{"formula": "Se", "source": "lab-measured", "bulk modulus [GPa]": 7.9}
{"formula": "MgO (isothermal, 298 K)", "source": "lab-measured", "bulk modulus [GPa]": 162.8}
{"formula": "Y3Fe5O12 (garnet, from single-crystal stiffnesses, 296 K)", "source": "lab-measured", "bulk modulus [GPa]": 161.5}
{"formula": "Ag (300 K)", "source": "lab-measured", "bulk modulus [GPa]": 103.8}